Values from experiment

composition & method & Frenkel pair formation energy [kJ/mol] \\
\hline
AgBr (for Ag) & experiment & 117 \\